Reported measurements

SnS (film, orthorhombic, doped with 3% Sb, as deposited, 400 nm thick, UV/Visible absorption) by measurement -> optical gap 1.7 eV
WO3 (microcrystals, hydrothermally grown, UV-vis spectroscopy) by measurement -> optical gap 2.75 eV
CuIn0.2Ga0.8Se2 (film, slightly Cu-poor, Cu/(In+Ga) 0.8-0.9) by measurement -> optical gap 1.5 eV
Cu2ZnGeS4 by measurement -> optical gap 2.28 eV